Reported measurements

Measurements on Hg (solid, 83 K) yield an elastic constant C11 of 36 GPa.

By experiment, one obtains for CsCl (Pm-3m, CsCl structure, adiabatic, 298 K) an elastic constant C11 of 36.4 GPa.

By experiment, one obtains for Ti0.7163Cr0.2837 (β (bcc), brine quenched) an elastic constant C11 of 159.1 GPa.

By experiment, one obtains for MgY (Pm-3m) an elastic constant C11 of 53.3 GPa.

By experiment, one obtains for MgO an elastic constant C11 of 306 GPa.

By experiment, one obtains for Hg3In2Te6 (77 K) an elastic constant C11 of 43.3 GPa.

Measurements on Cr (Im-3m, bcc, adiabatic, 77 K) yield an elastic constant C11 of 391 GPa.

Measurements on MoS2 yield an elastic constant C11 of 238 GPa.

By experiment, one obtains for Pb0.9765Tl0.0235 (77 K) an elastic constant C11 of 53.95 GPa.

Measurements on Cu0.99Ge0.01 yield an elastic constant C11 of 166.6 GPa.

Measurements on Al2SiO4F2 (topaz) yield an elastic constant C11 of 281.5 GPa.

By experiment, one obtains for Cr (cubic, adiabatic, 298 K) an elastic constant C11 of 350 GPa.